Measured properties

As measured, CeO2 (film, crystalline sol-gel coating) is found to have a refractive index of 2.11. As measured, Mg2Al4Si5O18 (at 589 nm, indialite) is found to have a refractive index of 1.528. Na2CrO4(H2O)4 (at 589 nm, least principal value) was studied experimentally, and its refractive index equals 1.321. AlPO4(H2O)2 (at 589 nm, variscite, another sample, water content may differ, least principal value) was studied experimentally, and its refractive index equals 1.55.